Values from experiment

According to lab measurements, Be2(OH)BO3 (hambergite, natural mineral) has a density of 2.4 g/cm³.

In the laboratory, Cs2Sn4S9 (orthorhombic, calculated from X-ray cell) shows a density of 3.5 g/cm³.

According to lab measurements, LiInS2 (Pna21, orthorhombic) has a density of 3.5 g/cm³.

According to lab measurements, ZnSb (Pbca, orthorhombic) has a density of 6.4 g/cm³.

In the laboratory, RbMnF3 (Pm-3m, cubic perovskite, 300 K) shows a density of 4.3 g/cm³.

According to lab measurements, HfN (fcc, theoretical density) has a density of 14 g/cm³.

According to lab measurements, MgAl2O4 (spinel) has a density of 3.7 g/cm³.

According to lab measurements, LaMnO3 (pseudocubic distorted perovskite, calculated from crystal structure) has a density of 6.9 g/cm³.

According to lab measurements, PtBi2 (Pa-3, pyrite, 298 K) has a density of 14 g/cm³.

In the laboratory, Tb3Fe5O12 (Ia-3d, garnet, theoretical density from lattice constant) shows a density of 6.5 g/cm³.

In the laboratory, Nb0.755Si0.245 (tetragonal, 293 K) shows a density of 7.3 g/cm³.

According to lab measurements, Cu(IO3)2 (γ, monoclinic) has a density of 5.3 g/cm³.

According to lab measurements, LiBH4 (Pnma, orthorhombic) has a density of 0.68 g/cm³.

In the laboratory, (NaPO3)3 (anhydrous) shows a density of 2.5 g/cm³.

According to lab measurements, USb2 (tetragonal) has a density of 10 g/cm³.

In the laboratory, Gd2SiO5 (doped with 0.5% Ce) shows a density of 6.7 g/cm³.